Values from experiment

## Cu (electronic grade)
Lab-measured results
thermal conductivity: 400 W/(m K)

## CaCO3 (calcite, average of literature measurements, mostly 20-35 C, 298 K)
Lab-measured results
thermal conductivity: 3.6 W/(m K)